Measured properties

formula, source, Grüneisen parameter
Cs (high-temperature limit), experimental, 1.04
"SiO2 (P42/mnm, stishovite, 298 K)", experimental, 1.35
"Mg2SiO4 (forsterite, derived from measured elastic properties)", experimental, 1.34
Pb (standard conditions), experimental, 2.46
LiI, experimental, 2.19
YBa2Cu4O8 (293 K), experimental, 1.6
MgO (600 K), experimental, 1.44
"KI (polycrystal, low-temperature limit)", experimental, 0.28
"Th (derived from tabulated expansion, bulk modulus, density and specific heat)", experimental, 1.59
Cs, experimental, 1.04
Cr, experimental, 0.9
Zr, experimental, 0.7
"NaI (Fm-3m, rock salt, thermodynamic, 298 K)", experimental, 1.747
"Zn (hexagonal, anisotropic component, strain parallel to c, along c, 600 K)", experimental, 1.72
"C (graphite, anisotropic component, strain parallel to c, along c, 1000 K)", experimental, 0.38
"SrF2 (from thermal expansion, bulk modulus and specific heat)", experimental, 1.62
"LiI (Fm-3m, NaCl structure)", experimental, 2.19
ZnS (high-temperature value), experimental, 0.75
SiO2 (quartz), experimental, 0.66
"NaF (Fm-3m, rocksalt, low-temperature limit)", experimental, 0.92
Zr, experimental, 0.83
Al2O3, experimental, 1.27
"BiCuSeO (P4/nmm, ZrCuSiAs type, approximate)", experimental, 1.5
"Fe2SiO4 (γ (spinel), mean over range, from heat capacity, expansion, volume and bulk modulus, 350 to 700 K)", experimental, 1.29
"BaF2 (Fm-3m, CaF2 structure, thermodynamic)", experimental, 1.57
Zn (at normal volume (V/V0 = 1)), experimental, 2.38
"ZnAl2O4 (Fd-3m, powder, spinel)", experimental, 1.39
"ZrSiO4 (I41/amd, zircon, 298 K)", experimental, 1.071
Pb, experimental, 2.6
"MgO (Fm-3m, NaCl structure, thermodynamic)", experimental, 1.54
Sr(NO3)2 (macroscopic), experimental, 1
KCl, experimental, 1.3